composition	formation enthalpy (measured) [kJ/mol]
Cs2SeO3(H2O) (powder, 298.15 K)	-1311.8
Mg3(PO4)2 (powder, weighted average of calorimetric and third-law values, 298.15 K)	-3745.1
LuCl3 (monoclinic)	-950
IrS2 (298.15 K)	-133.1
Ni3Sn (LT, 298 K)	-93.8
Fe3W2 (298 K)	-31.38
U3O8 (orthorhombic, 298 K)	-3574.8
PtBr4 (298 K)	-141
V2O3 (hexagonal, 298 K)	-1218.8
KI (298 K)	-328
Na2Mo2O7 (orthorhombic, 298 K)	-2361
CaWO4 (tetragonal, 298 K)	-1640.2
S (monoclinic, 298 K)	0.29
InP (298 K)	-88.7
TiN (298 K)	-337.86
K2O2 (298.15 K)	-494.1
VI2 (298 K)	-264
FeS (α)	-95.12
CaSiO3 (298 K)	-1635.2
BeO	-575
LiAlSi2O6 (α-spodumene, 298 K)	-3046
HgO	-90.1
(NH4)2PtCl4 (tetragonal)	-803
AuSn4 (η, PtSn4 type)	-39.5
AgNO3 (298 K)	-123.1
AlF3 (hexagonal, 298 K)	-1504.1
Mg3N2 (298 K)	-461.2
Al9Co2 (monoclinic)	-330
CaMgSi2O6 (C2/c, diopside, 298 K)	-3200.5
WO3 (summed from stepwise oxidation enthalpies, 298 K)	-836.8
Ag2S (α, 298.15 K)	-33
Ce2O3 (298 K)	-1796